Laboratory data

Task: give the experimental result for Sr1.95Eu0.05FeMoO6 (I4/m, tetragonal double perovskite, 16.39% Fe/Mo antisite defects, 100 K).
Answer: saturation moment per atom 0.275 μB

Q: What saturation moment per atom has been measured for ErFeNi4?
A: 0.513 μB.

Q: What saturation moment per atom has been measured for Co2Cr0.6Fe0.4Al (film, Heusler, epitaxial film)?
A: 0.85 μB.

Q: What saturation moment per atom has been measured for YFe10Cr2 (I4/mmm, ThMn12 type, average per 3d transition metal atom)?
A: 1.31 μB.